Laboratory data

Experiment gives Cu (oxygen-free high-conductivity copper, 99.99+%, 298 K) a density of 8.9 g/cm³.
Experiment gives NH4H2PO4 (body-centered tetragonal, 293 K) a density of 1.8 g/cm³.